As measured, ZnGeP2 (300 K) is found to have a spin-orbit splitting of the valence band of 0.07 eV.
As measured, CdGeP2 (300 K) is found to have a spin-orbit splitting of the valence band of 0.11 eV.
As measured, CuGaTe2 (film, polycrystalline film, 300 K) is found to have a spin-orbit splitting of the valence band of 0.71 eV.
As measured, ZnSiP2 (300 K) is found to have a spin-orbit splitting of the valence band of 0.056 eV.